Reported measurements

formula	linear thermal expansion coefficient (measured) [10⁻⁶/K]
ScGaW3O12 (macroscopic (bulk body) expansion, not intrinsic lattice value)	-5